| Compound | Band-gap energy (eV) |
|---|---|
| Li3Ge3Se6 | 2.08 |
| Mg2GeSe4 | 2.02 |